{"formula": "Si (acceptor, approximate, for Au)", "source": "experimental", "defect level below the conduction band [eV]": 0.54}
{"formula": "Si (acceptor, (-/0), for interstitial C)", "source": "experimental", "defect level below the conduction band [eV]": 0.1}
{"formula": "Si (donor, substitutional, for Au)", "source": "experimental", "defect level below the conduction band [eV]": 0.79}
{"formula": "CdTe (hydrogenic donor, infinite dilution, for Al)", "source": "experimental", "defect level below the conduction band [eV]": 0.014}
{"formula": "CdS (donor, on S site, for Br)", "source": "experimental", "defect level below the conduction band [eV]": 0.03}
{"formula": "CdTe (deep acceptor, Cd site, for Ni)", "source": "experimental", "defect level below the conduction band [eV]": 0.92}
{"formula": "Si (for FeB pair)", "source": "experimental", "defect level below the conduction band [eV]": 0.26}
{"formula": "Si (singly negative charge state VV(-), for divacancy)", "source": "experimental", "defect level below the conduction band [eV]": 0.4}
{"formula": "ZnS (film, deep electron trap E2, Al-related, n-type ZnS:Al, for Al)", "source": "experimental", "defect level below the conduction band [eV]": 0.39}
{"formula": "Si (acceptor, (-/0), for divacancy)", "source": "experimental", "defect level below the conduction band [eV]": 0.4}
{"formula": "Si (E260 level, for TiH3 complex)", "source": "experimental", "defect level below the conduction band [eV]": 0.55}
{"formula": "C (Fd-3m, film, diamond, donor, {100} CVD film, thermal activation energy, for P)", "source": "experimental", "defect level below the conduction band [eV]": 0.57}
{"formula": "GaN (most commonly reported level, approximate, for N vacancy)", "source": "experimental", "defect level below the conduction band [eV]": 0.24}
{"formula": "Si (probably acceptor, for Co-H complex)", "source": "experimental", "defect level below the conduction band [eV]": 0.07}
{"formula": "Ge (donor, substitutional, for As)", "source": "experimental", "defect level below the conduction band [eV]": 0.013}
{"formula": "ZnO (E4 level, tentative assignment, double donor 2+/+ transition, for O vacancy)", "source": "experimental", "defect level below the conduction band [eV]": 0.54}
{"formula": "GaN (donor, thermal energy without capture barrier, electron-irradiated, probable assignment, for N vacancy)", "source": "experimental", "defect level below the conduction band [eV]": 0.06}
{"formula": "GaAs (donor, ground state, As site, for Te)", "source": "experimental", "defect level below the conduction band [eV]": 0.0059}
{"formula": "Si (double donor, (0/+), formed at 450 C, for oxygen thermal donor)", "source": "experimental", "defect level below the conduction band [eV]": 0.07}
{"formula": "Si0.7Ge0.3 (-/-- transition, radiation-induced, n-type P-doped, for divacancy)", "source": "experimental", "defect level below the conduction band [eV]": 0.32}
{"formula": "Si (double acceptor, substitutional, for Cu)", "source": "experimental", "defect level below the conduction band [eV]": 0.16}
{"formula": "GaAs (electron trap ED1, plastically deformed, n-type, for dislocation)", "source": "experimental", "defect level below the conduction band [eV]": 0.68}
{"formula": "Si (acceptor, for vacancy-oxygen complex (A-center))", "source": "experimental", "defect level below the conduction band [eV]": 0.17}
{"formula": "Si (donor, for Mg)", "source": "experimental", "defect level below the conduction band [eV]": 0.26}